Experimental results

[measured] Rb3BAs2 (monoclinic): density = 3.3 g/cm³
[measured] SnCl2 (orthorhombic): density = 4 g/cm³
[measured] Bi0.95Nd0.05FeO3 (ceramic, X-ray density, nominal composition, minor impurity phases present): density = 8.3 g/cm³
[measured] CaCeF6 (hexagonal, experimental density): density = 5 g/cm³
[measured] NiO (bunsenite): density = 6.9 g/cm³
[measured] Sr3.53Pb7.47Te4O23 (cubic, X-ray density): density = 7.8 g/cm³
[measured] Na2SO4 (III, 298 K): density = 2.7 g/cm³
[measured] Na (Im-3m, bcc, 298 K): density = 0.97 g/cm³
[measured] Ca4Al6Si6O24CO3 (meionite): density = 2.8 g/cm³
[measured] Th2GeSe5 (from X-ray cell): density = 8.1 g/cm³
[measured] Li2S: density = 1.6 g/cm³
[measured] MnSO4(H2O)7 (monoclinic, 277 K): density = 1.8 g/cm³
[measured] CaSO4: density = 2.9 g/cm³
[measured] Cr3C2 (orthorhombic): density = 6.7 g/cm³
[measured] PbF2 (β): density = 7.7 g/cm³
[measured] V6O13: density = 3.9 g/cm³
[measured] LiLu(MoO4)2(H2O)2 (powder, 298 K): density = 4.3 g/cm³
[measured] TiC (face-centred cubic): density = 4.9 g/cm³
[measured] Fe2(SO4)3(H2O)9 (coquimbite): density = 2.1 g/cm³
[measured] Ni3Al: density = 7.4 g/cm³
[measured] Mg6Fe(CO3)(OH)13(H2O)4 (P63/mmc, brugnatellite, measured specific gravity): density = 2.1 g/cm³
[measured] Hg5O4Cl2 (Ibam, pinchite): density = 9.3 g/cm³
[measured] Hg3Te2UCl6 (monoclinic, calculated from X-ray cell, 153 K): density = 5.9 g/cm³
[measured] SiO2 (coesite, 298 K): density = 2.9 g/cm³